By experiment, one obtains for Na0.5K0.5NbO3 (film, at 670 nm, in the basal plane, 298 K) a refractive index of 2.247. By experiment, one obtains for Mg2Cl(OH)3(H2O)4 (at 589 nm, korshunovskite, greatest principal value) a refractive index of 1.547. Measurements on ZnTe (at 10600 nm) yield a refractive index of 2.7. Measurements on BaF2 (at 6250 nm) yield a refractive index of 1.44. By experiment, one obtains for K2Ca2(SO4)3 (at 589 nm, calcium langbeinite, least principal value) a refractive index of 1.522. By experiment, one obtains for BeAl2O4 (at 589 nm, chrysoberyl, natural alexandrite, Ceylon, greatest principal value) a refractive index of 1.755. By experiment, one obtains for MgO (periclase, average index) a refractive index of 1.74. Measurements on CaAl2Si2O8 (at 589 nm, anorthite, single listed value) yield a refractive index of 1.58. By experiment, one obtains for FeSO4(H2O)7 (at 589 nm, monoclinic, greatest principal value, 298 K) a refractive index of 1.486. Measurements on Zn2SiO4 (rhombohedral, anisotropic) yield a refractive index of 1.71. By experiment, one obtains for CuAlTe2 (I-42d, chalcopyrite) a refractive index of 3.3. Measurements on InAs (F-43m, zincblende) yield a refractive index of 3.42. By experiment, one obtains for ZnSe (film, at 600 nm, evaporated, substrate at 200 C) a refractive index of 2.54. By experiment, one obtains for Th(SO4)2(H2O)8 (at 589 nm, monoclinic, single value) a refractive index of 1.5168. Measurements on K2SiF6 (at 589 nm, 298 K) yield a refractive index of 1.339. By experiment, one obtains for Al2SiO5 (at 589 nm, kyanite, birefringent, single value) a refractive index of 1.72. Measurements on Ca4Al6Si6O24CO3 (at 589 nm, meionite, in the basal plane) yield a refractive index of 1.595. Measurements on (H3O)4Ca2(UO2)2(PO4)4(H2O)5 (at 589 nm, pseudo-autunite) yield a refractive index of 1.568. By experiment, one obtains for Ba6Ti2Nb8O30 (at 589.3 nm, tetragonal tungsten bronze, in the basal plane) a refractive index of 2.332. By experiment, one obtains for GaP (at 2150 nm) a refractive index of 3. Measurements on HfO2 (film, at 550 nm, reactive low voltage ion plated, arc current 40 A, O2 pressure 10e-4 mbar) yield a refractive index of 2.13. Measurements on Hg2SO4 (at 589 nm, least principal value) yield a refractive index of 1.796. By experiment, one obtains for Na2HAsO4(H2O)12 (at 589 nm, greatest principal value) a refractive index of 1.4513. By experiment, one obtains for Cu2Al2(AsO4)2(OH)4(H2O) (at 589 nm, luetheite, middle principal value) a refractive index of 1.775.